Measured properties

Task: give the experimental result for SiO2 (quartz, along c, 600 K).
Answer: thermal conductivity 5 W/(m K)

Q: What thermal conductivity has been measured for Pt (373 K)?
A: 72 W/(m K).

Q: What thermal conductivity has been measured for MnSi (298 K)?
A: 9.2 W/(m K).

Q: What thermal conductivity has been measured for Fe (polycrystal, Armco iron, commercial purity, 773 K)?
A: 44 W/(m K).